{"formula": "Pb(Mg0.2167Nb0.4333Ti0.35)O3 (ceramic, perovskite, poled ceramic, perpendicular to poling axis, constant stress, in the basal plane, 298 K)", "source": "experimental", "static permittivity": 4610}
{"formula": "LiGaO2 (unclamped, eps33, along c)", "source": "experimental", "static permittivity": 8.8}
{"formula": "LiH3(SeO3)2 (tensor component 22, along b, 298 K)", "source": "experimental", "static permittivity": 13}
{"formula": "Ba2NaNb5O15 (point group mm2, along c)", "source": "experimental", "static permittivity": 32}
{"formula": "K0.5Na0.5NbO3 (ceramic, hot-pressed)", "source": "experimental", "static permittivity": 420}
{"formula": "CdS (P63mc, wurtzite, one of two listed values)", "source": "experimental", "static permittivity": 8.4}
{"formula": "La0.5Ca0.5Mg0.25Ti0.75O3 (ceramic, at 5.5 GHz)", "source": "experimental", "static permittivity": 43}
{"formula": "Ba0.777Pb0.090Ca0.133TiO3 (ceramic, tetragonal perovskite, poled, free (constant stress), parallel to poling axis)", "source": "experimental", "static permittivity": 450}
{"formula": "Li3AlB2O6 (ceramic, microwave frequency)", "source": "experimental", "static permittivity": 4.9}
{"formula": "AlN (film, effective thin-film value eps33,f, along c)", "source": "experimental", "static permittivity": 10}
{"formula": "Ta2O5 (film, thick film, sputtered)", "source": "experimental", "static permittivity": 50}
{"formula": "InP (at 0.5 THz)", "source": "experimental", "static permittivity": 13}
{"formula": "Al2O3 (along a, 298 K)", "source": "experimental", "static permittivity": 9.3}
{"formula": "Ba2Sr3Ta4O15 (ceramic, microwave)", "source": "experimental", "static permittivity": 35}
{"formula": "BeO (at 10 GHz)", "source": "experimental", "static permittivity": 6.6}
{"formula": "Pb0.5Ca0.5Fe0.5Ta0.5O3 (ceramic, at microwave frequency)", "source": "experimental", "static permittivity": 84}
{"formula": "GaAs (at 10 GHz)", "source": "experimental", "static permittivity": 13}
{"formula": "RbHSO4 (at 100 kHz, along c, 298 K)", "source": "experimental", "static permittivity": 10}
{"formula": "Si3N4 (approximate)", "source": "experimental", "static permittivity": 7.5}
{"formula": "La0.75Mg0.5Ta0.25W0.25O3 (ceramic, at microwave frequency)", "source": "experimental", "static permittivity": 24}
{"formula": "PbZr0.4Ti0.6O3 (film, at zero field, epitaxial film, mostly c-axis oriented, along c)", "source": "experimental", "static permittivity": 170}
{"formula": "KAl3Si3O10(OH)2 (muscovite, at 1 MHz)", "source": "experimental", "static permittivity": 7.6}
{"formula": "H2O (polycrystal, ice, low-frequency limit, from Curie-Weiss fit, 273 K)", "source": "experimental", "static permittivity": 93}
{"formula": "Pb0.988(Ti0.48Zr0.52)0.976Nb0.024O3 (ceramic, poled, perpendicular to poling axis, constant stress (free))", "source": "experimental", "static permittivity": 1730}